FeTa3S6 is metallic, so its energy gap is 0 eV. The energy gap in calcium ferrite amounts to 1.9 eV.